Table 1. Forbidden gap of some solids
Material	E_g (eV)
K0.5Bi0.5TiO3	3.01
Bi₂InTaO₇	2.81